## Ag (given as Cv, 298 K)
Experimental results
heat capacity: 24.8 J/(mol K)